composition & method & elastic constant C11 [GPa] \\
\hline
Pt (Fm-3m, fcc) & experiment & 347 \\
W (Im-3m, bcc, adiabatic, 300 K) & experiment & 523.27 \\
Dy (hexagonal, 298 K) & experiment & 74.66 \\
Mg (extrapolated to 0 K, 0 K) & experiment & 63 \\
KI (extrapolated to 0 K, 0 K) & experiment & 33.8 \\
Mg1.89Si0.97H0.33O4 (Fd-3m, hydrous ringwoodite (γ)) & experiment & 281 \\
ZrC (298 K) & experiment & 472 \\
Pt (300 K) & experiment & 346.7 \\
Zn & experiment & 179.09 \\
Mg (P63/mmc, hcp, 300 K) & experiment & 59.4 \\
CO (β, 68 K) & experiment & 1.9 \\
Y3Al5O12 (garnet) & experiment & 332 \\